Laboratory data

compound & method & unit cell \\
\hline
Na2B4O5(OH)4(H2O)3 (tincalconite) & experiment & a = 11.12 Å, c = 21.2 Å \\
CsHgBr3 (perovskite (E2_1), indexed as cubic perovskite type) & experiment & a = 5.78 Å \\
NdTe3 (NdTe3 type (oC16)) & experiment & a = 4.35 Å, b = 25.8 Å, c = 4.35 Å \\
HCl (Fm-3m, I (cubic), 118.5 K) & experiment & a = 5.482 Å \\
AgGaGeSe4 (tetragonal) & experiment & a = 5.826 Å, c = 10.382 Å \\
La3Ni2O6.35 (I4/mmm, Ruddlesden-Popper n=2) & experiment & a = 3.874 Å, c = 20.055 Å \\
SiO2 (P4232, melanophlogite, cubic subcell) & experiment & a = 13.4 Å \\
Ti (P63/mmc, A3) & experiment & a = 2.95 Å, c = 4.683 Å \\
Ca5Ge3 (I4/mcm, Cr5B3 type) & experiment & a = 7.74 Å, c = 14.66 Å \\
GdFeO3 & experiment & a = 5.346 Å, b = 5.616 Å, c = 7.668 Å \\
SrPb0.42Sn2.58 (R-3m, powder, Mg3In type) & experiment & a = 6.965 Å, c = 33.249 Å \\
Pb5(AsO4)3Cl (mimetite) & experiment & a = 10.29 Å, c = 7.45 Å \\